When Fe0.833Zn0.167 (α, 19 wt% Zn) is measured, the Curie temperature is 670 °C.
Researchers measured Fe0.513Co0.487 (approximate; 50% Co, taken as wt%) and found that its Curie temperature is 980 °C.
When Fe0.7137Al0.2863 (annealed, atomically ordered) is measured, the Curie temperature is 310 °C.
Researchers measured Mn0.56Zn0.49Fe1.95O4.04 and found that its Curie temperature is 83.1 °C.
Researchers measured Sm3Fe5O12 (garnet) and found that its Curie temperature is 305 °C.
Researchers measured NiFeGa0.267Al0.733O4 (Fd-3m, spinel) and found that its Curie temperature is 199 °C.
When Fe60Al25Cr15 (Fm-3m, D03, approximate, annealed 48 h at 475 C) is measured, the Curie temperature is 150 °C.
When Fe0.8Ga0.2 (polycrystal) is measured, the Curie temperature is 680 °C.
When Ni50.3Mn28.5Ga21.2 is measured, the Curie temperature is 97 °C.
When Gd (0.73% impurity, mainly silicon) is measured, the Curie temperature is 16 °C.
Researchers measured Fe (alpha (bcc), 99.9+% purity) and found that its Curie temperature is 768 °C.
Researchers measured Fe2O3 (γ, spinel) and found that its Curie temperature is 575 °C.